Measured properties

[measured] Cu (99.9% pure, 273 to 373 K): linear thermal expansion coefficient = 17 10⁻⁶/K
[measured] Zn (linear coefficient at 0 C, 273 K): linear thermal expansion coefficient = 27.4 10⁻⁶/K
[measured] GdScO3: linear thermal expansion coefficient = 10.9 10⁻⁶/K
[measured] Y2W3O12 (orthorhombic, along b, 473 to 1073 K): linear thermal expansion coefficient = -5.13 10⁻⁶/K
[measured] Ag (1200 K): linear thermal expansion coefficient = 28.4 10⁻⁶/K
[measured] W (80 K): linear thermal expansion coefficient = 1.8 10⁻⁶/K
[measured] Bi2V0.85Ti0.15O5.5 (γ, oxygen-deficient (5.5-δ), differential value, 1073 K): linear thermal expansion coefficient = 10.06 10⁻⁶/K
[measured] Al2O3 (ceramic, 99% alumina): linear thermal expansion coefficient = 6.66 10⁻⁶/K
[measured] Pb (chemical lead, 291 to 373 K): linear thermal expansion coefficient = 29.3 10⁻⁶/K
[measured] LiAlSiO4 (ceramic, β-eucryptite, sample Li5-1, 298 to 473 K): linear thermal expansion coefficient = -6.11 10⁻⁶/K
[measured] CaO (ceramic, mean up to the upper temperature): linear thermal expansion coefficient = 11.8 10⁻⁶/K
[measured] CdO (Fm-3m, NaCl type, 300 to 770 K): linear thermal expansion coefficient = 14 10⁻⁶/K
[measured] Gd2SiO5 (monoclinic P, along a): linear thermal expansion coefficient = 4.8 10⁻⁶/K
[measured] KZnF3 (Cr-doped laser crystal): linear thermal expansion coefficient = 27 10⁻⁶/K
[measured] Si (1500 K): linear thermal expansion coefficient = 4.7 10⁻⁶/K
[measured] K (Im-3m, bcc, printed range 20-100 C extends above melting point): linear thermal expansion coefficient = 83 10⁻⁶/K